Reported measurements

Experiments find that PrO1.72 (298 K) has a standard entropy of 19.2 cal/(mol K).
Experiments find that TiN (Fm-3m, NaCl type, 298 K) has a standard entropy of 7.24 cal/(mol K).